formula & method & defect level above the valence band [eV] \\
\hline
GaAs (acceptor, for Cu) & experiment & 0.19 \\
Si (double acceptor, second ionization level, for Zn) & experiment & 0.55 \\
SiC (6H, acceptor, for Ga) & experiment & 0.29 \\
InP (deep acceptor, Fe3+/Fe2+, for Fe) & experiment & 0.785 \\
GaAs (shallow acceptor, for Be) & experiment & 0.028 \\
GaP (single donor (0/+), electron-irradiated, tentative assignment, for Ga vacancy) & experiment & 0.64 \\
Si (acceptor, thermal ionization energy, for B) & experiment & 0.045 \\
Si (donor, V3(+), planar configuration, p-type, for trivacancy) & experiment & 0.19 \\
Ge (acceptor, second ionization level, for Au) & experiment & 0.15 \\
GaAs (simple acceptor, for Cd) & experiment & 0.03 \\
SiO2 (amorphous, film, donor (hole trap), +1/0, for O vacancy) & experiment & 1.44 \\
SiC (6H, acceptor, Al concentration 1e18 cm-3, for Al) & experiment & 0.27 \\